compound	refractive index (experimental)
LaF3 (film, at 200 nm, ion beam sputtered)	1.82
TlClS (at 589 nm)	2.18
Pb9Cu8Ag3Cl21(OH)16(H2O) (I4/mmm, at 589 nm, boleite, along c)	2.03
SiO2 (quartz, visible light, 298 K)	1.54
SiO2 (amorphous, film, thermally grown oxide)	1.5
SbTaO4 (Pna21, at 589 nm, stibiotantalite, natural mineral, least principal value)	2.374
CaMgSi2O6 (C2/c, at 589 nm, diopside, natural crystal, middle principal value)	1.6813
FeSO4(H2O)4 (P21/c, at 589 nm, rozenite, least principal value)	1.527
ZnS (at 600 nm, optically isotropic)	2.364
NaLiSi2O5(H2O)2 (C2/c, at 589 nm, silinaite, middle principal value)	1.516
SiO2 (amorphous, at 12500 nm, 298 K)	1.753
CdTe (at 1064 nm)	2.818
Na0.6Ca0.4Al1.4Si2.6O8 (at 589 nm, plagioclase (andesine), greatest principal value)	1.557
(NH4)2Ca(SO4)2(H2O)1 (at 589 nm, least principal value)	1.524
UO3(H2O)2 (Pbca, at 589 nm, schoepite, greatest principal value)	1.735
Zn2AsO4(OH)(H2O) (at 589 nm, legrandite, least principal value)	1.675
KBO2 (at 589 nm, hexagonal, along c)	1.45
LaNbO4 (fergusonite, least principal value)	2.077
Ge (film, infrared, usually slightly above bulk value)	4.25
Ti (film, at 436 nm)	2.04
CaTiSiO5 (at 589 nm, titanite, middle principal value)	1.9206
CaFeSi2O6 (C2/c, at 589 nm, hedenbergite, greatest principal value)	1.746
CaCO3 (calcite, visible light, exact wavelength uncertain, along c)	1.486
Al2O3 (sapphire, approximate value in transparency range)	1.77